Measured properties

Hf (for O, 773 to 1323 K) was studied experimentally, and its activation energy of diffusion equals 50.8 kcal/mol.
As measured, Tl (hcp, for Ag, along c, 388 to 493 K) is found to have an activation energy of diffusion of 11.2 kcal/mol.